K2S3 (Cmc21, directly measured, not X-ray density) was studied experimentally, and its density equals 2.12 g/cm³.
As measured, Sr2Ga2GeOS6 (tetragonal) is found to have a density of 3.631 g/cm³.
As measured, BaUS3 (Pnma, powder, GdFeO3 type, X-ray density) is found to have a density of 5.6 g/cm³.
As measured, Ca5Nb2TiO12 (Pnma, ceramic, orthorhombic perovskite, theoretical (X-ray) density) is found to have a density of 4.19 g/cm³.
Cu (native mineral, specific gravity) was studied experimentally, and its density equals 8.9 g/cm³.
MgSb2O4 (P42/mbc) was studied experimentally, and its density equals 5.09 g/cm³.
FeWO4 (P2/c, ferberite) was studied experimentally, and its density equals 7.5 g/cm³.
Zn2Fe3(AsO4)3(OH)4(H2O)10 (Cm, mapimite, measured specific gravity) was studied experimentally, and its density equals 2.95 g/cm³.
SiO2 (melanophlogite, approximate, from specific gravity) was studied experimentally, and its density equals 2.04 g/cm³.
As measured, Ni0.792Fe0.208 (composition converted from weight percent) is found to have a density of 8.6 g/cm³.
As measured, Al (77.2 K) is found to have a density of 2.73 g/cm³.
Co2SiO4 (Imma, beta (modified spinel)) was studied experimentally, and its density equals 5.05 g/cm³.
Si4S6Br4 (triclinic) was studied experimentally, and its density equals 2.61 g/cm³.
As measured, Na5(NH4)Mn3(B9P6O33(OH)3)(H2O)1.5 (hexagonal, calculated from X-ray cell) is found to have a density of 2.635 g/cm³.
Ni2Si (P63/m, hexagonal) was studied experimentally, and its density equals 7.89 g/cm³.
Mn (cubic) was studied experimentally, and its density equals 7.3 g/cm³.